{"formula": "LiF (ceramic, microwave frequency, cold sintered and heat treated)", "source": "measured", "static permittivity": 8.45}